Reported measurements

- C (Fd-3m, film, (100) face, diamond, B-doped about 1e17 cm-3, with Ag, 298 to 973 K): Schottky barrier for holes (measured) 1.65 eV